{"formula": "CsCl (Fm-3m, NaCl type, 773 to 843 K)", "source": "experimental", "volume thermal expansion coefficient [10⁻⁶/K]": 150}
{"formula": "Cr2Mo3O12 (P21/c, monoclinic, 298 to 723 K)", "source": "experimental", "volume thermal expansion coefficient [10⁻⁶/K]": 27.9}
{"formula": "Mg1.76Fe0.24SiO4 (Pnma, olivine, natural sample, 296 to 1333 K)", "source": "experimental", "volume thermal expansion coefficient [10⁻⁶/K]": 38.5}
{"formula": "K3PO4 (mean over range, 195 to 290 K)", "source": "experimental", "volume thermal expansion coefficient [10⁻⁶/K]": 120}